## MoB (298.16 K)
Experimental results
heat capacity: 39.42 J/(mol K)

## S (rhombic, 273 to 373 K)
Experimental results
heat capacity: 23.1 J/(mol K)

## Rb (bcc, 298 K)
Experimental results
heat capacity: 31.06 J/(mol K)

## SbCl3 (298.15 K)
Experimental results
heat capacity: 108 J/(mol K)

## PbSO4 (Pnma, anglesite, mean over range, 292 to 322 K)
Experimental results
heat capacity: 105 J/(mol K)

## Sn (α, 298 K)
Experimental results
heat capacity: 25.7 J/(mol K)

## Sm2O3 (Ia-3, Mn2O3 type, 298 K)
Experimental results
heat capacity: 114 J/(mol K)

## LiNbO3 (hexagonal)
Experimental results
heat capacity: 93 J/(mol K)

## Am (298 K)
Experimental results
heat capacity: 25.86 J/(mol K)

## NbOCl3 (298 K)
Experimental results
heat capacity: 119.82 J/(mol K)

## Pt0.826Rh0.174 (nominal 90 wt% Pt, 10 wt% Rh, 273 K)
Experimental results
heat capacity: 26 J/(mol K)

## Fe (300 K)
Experimental results
heat capacity: 25.3 J/(mol K)

## FeCl2 (298 K)
Experimental results
heat capacity: 76.65 J/(mol K)

## BaCO3 (Pnma, witherite, 296 K)
Experimental results
heat capacity: 85 J/(mol K)

## Na2O (298.15 K)
Experimental results
heat capacity: 68.2 J/(mol K)

## AgF (Fm-3m, rock salt (B1), 298.15 K)
Experimental results
heat capacity: 51.9 J/(mol K)

## Au (Fm-3m, fcc)
Experimental results
heat capacity: 26.06 J/(mol K)

## Fe2O3 (hematite)
Experimental results
heat capacity: 95 J/(mol K)

## Li (293 K)
Experimental results
heat capacity: 23.5 J/(mol K)

## Be (polycrystal, cross-rolled sheet)
Experimental results
heat capacity: 16.98 J/(mol K)

## Cr (bcc, 298 K)
Experimental results
heat capacity: 24.1 J/(mol K)

## SiO2 (amorphous, 298 K)
Experimental results
heat capacity: 44.37 J/(mol K)

## Fe (273 to 373 K)
Experimental results
heat capacity: 26 J/(mol K)

## TaC0.84 (disordered state, 298.16 K)
Experimental results
heat capacity: 34.81 J/(mol K)